Task: give the experimental result for K2BaThO4 (Fm-3m, disordered NaCl type).
Answer: unit cell a = 5.38 Å

Q: What unit cell has been measured for Mg(NO3)2(H2O)6 (monoclinic)?
A: a = 6.19 Å, b = 12.71 Å, c = 6.6 Å.

Task: give the experimental result for YFeO3 (orthorhombic).
Answer: unit cell a = 5.28 Å, b = 5.59 Å, c = 7.6 Å

Q: What unit cell has been measured for CaC2 (tetragonal)?
A: c = 6.37 Å.

Task: give the experimental result for TiC (Fm-3m, B1 (NaCl type)).
Answer: unit cell a = 4.33 Å

Q: What unit cell has been measured for Ag3CuS2 (I41/amd, jalpaite, 298 K)?
A: a = 8.67 Å, c = 11.76 Å.

Task: give the experimental result for Tb2O2S (hexagonal).
Answer: unit cell a = 3.83 Å, c = 6.63 Å

Q: What unit cell has been measured for Ce0.7Y0.3PdAl (P-62m, ZrNiAl type, high-temperature setup, 298 K)?
A: a = 7.19 Å, c = 4.18 Å.

Task: give the experimental result for Na2KC60 (polycrystal).
Answer: unit cell a = 14.03 Å

Task: give the experimental result for Pd0.9Rh0.1 (powder, fcc, 298 K).
Answer: unit cell a = 3.88 Å

Q: What unit cell has been measured for SnSb2Te4 (hR7)?
A: a = 4.31 Å, c = 41.7 Å.

Q: What unit cell has been measured for HoFe4Ge2 (P42/mnm, ZrFe4Si2 type)?
A: a = 7.25 Å, c = 3.85 Å.